Reported measurements

- BiCrO3: magnetic order (lab-measured) antiferromagnetic
- EuS (cubic): magnetic order (lab-measured) ferromagnetic
- Y2Fe17: magnetic order (lab-measured) ferromagnetic
- BaFe2As2 (stripe type): magnetic order (lab-measured) antiferromagnetic
- K2FeF5 (quasi one-dimensional): magnetic order (lab-measured) antiferromagnetic
- UAs: magnetic order (lab-measured) antiferromagnetic
- CeMn2Si2 (Mn sublattice): magnetic order (lab-measured) antiferromagnetic
- Fe2O3 (P4132, γ (maghemite)): magnetic order (lab-measured) ferrimagnetic
- HoN (Fm-3m, powder, NaCl type): magnetic order (lab-measured) ferromagnetic
- Ho0.65Er0.35Fe2: magnetic order (lab-measured) ferrimagnetic
- CsMnBr3 (P63/mmc): magnetic order (lab-measured) antiferromagnetic
- CaCu3Fe2Os2O12 (A- and B-site-ordered perovskite): magnetic order (lab-measured) ferrimagnetic
- FeCl3 (anhydrous, helical order): magnetic order (lab-measured) antiferromagnetic
- NiMn2O4 (spinel): magnetic order (lab-measured) ferrimagnetic
- FeTe (bulk): magnetic order (lab-measured) antiferromagnetic
- CrF2 (monoclinic, distorted rutile, rutile-type ordering, corner moments antiparallel to centre): magnetic order (lab-measured) antiferromagnetic